Task: give the experimental result for Fe3O4 (cubic).
Answer: unit cell a = 8.38 Å

Q: What unit cell has been measured for La2NiO4.11 (I4/mmm, tetragonal cell, rounded values)?
A: a = 3.8 Å, c = 12.7 Å.

Q: What unit cell has been measured for Sm2SiO5 (RE2[SiO4]O structure type A)?
A: a = 9.16 Å, b = 7.11 Å, c = 6.82 Å.

Task: give the experimental result for LaFe2As2 (I4/mmm, ThCr2Si2 type).
Answer: unit cell a = 3.94 Å, c = 11.71 Å

Q: What unit cell has been measured for Mg3P2 (Ia-3, D5_3 (bixbyite type))?
A: a = 12.02 Å.

Q: What unit cell has been measured for CuCrSe2 (R3m)?
A: a = 3.67 Å, c = 19.4 Å.

Task: give the experimental result for Cs2ZnSn3S8 (β, cubic).
Answer: unit cell a = 13.53 Å

Q: What unit cell has been measured for SrMo0.5Co0.5O3 (tetragonal perovskite, cell of 4 formula units)?
A: a = 5.58 Å, c = 7.94 Å.